Values from experiment

composition & method & elastic constant C55 [GPa] \\
\hline
BaSO4 (barite, 378 K) & experiment & 26 \\
HIO3 (orthorhombic, 293 K) & experiment & 22 \\
Mg2SiO4 (α) & experiment & 81 \\
LiGaO2 (orthorhombic, point group mm2) & experiment & 47 \\
KB5O8(H2O)4 (orthorhombic, 293 K) & experiment & 4.6 \\
U (α, orthorhombic) & experiment & 73 \\
Al2SiO5 (sillimanite) & experiment & 81 \\
Mg1.8Fe0.2SiO4 (olivine, natural San Carlos olivine, 298 K) & experiment & 77 \\
Bi2ZnB2O7 (orthorhombic, 298 K) & experiment & 58 \\